Experimental results

| formula | bond length [Å], measured |
|---|---|
| AgTlTe2 (tetragonal, for Tl-Te) | 3.4 |
| Np (β (tetragonal), for Np-Np, 586 K) | 2.8 |